Experimental results

| composition | breakdown field [kV/cm], experimental |
|---|---|
| SrTiO3 (film, sol-gel film annealed at 650 C) | 6500 |
| K0.5Na0.5NbO3 (ceramic, fine-grained ceramic from powder milled 100 min) | 110 |
| Sr0.63Bi0.28Ti0.9Mg0.05Hf0.05O3 (ceramic) | 360 |
| CaTiO3 | 300 |
| (Bi0.2Na0.2K0.2La0.2Sr0.2)TiO3 (ceramic) | 180 |
| Bi1.5Zn0.75Mg0.25Nb0.75Ta0.75O7 (ceramic, pyrochlore) | 650 |
| Pb0.97La0.02(Zr0.905Sn0.015Ti0.08)O3 (film, Mn-doped, before low-temperature poling, 298 K) | 1286 |
| Bi0.4Sr0.6Fe0.4Ti0.6O3 (film, Mn-doped) | 3600 |
| (Na0.2Bi0.2Ca0.2Sr0.2Ba0.2)TiO3 | 110 |
| BaTiO3 (50 Hz AC, maximum value, non-ferroelectric form, 293 K) | 49 |
| PbZrO3 (film, perovskite, 261 nm polycrystalline film on Pt/mica) | 590.5 |
| Ca0.85Sm0.1TiO3 (ceramic, perovskite, with A-site vacancies) | 547 |